Experimental results

[lab-measured] Mg (293 K): resistivity = 4.35 μΩ cm
[lab-measured] W (commercial purity, 298 K): resistivity = 5.49 μΩ cm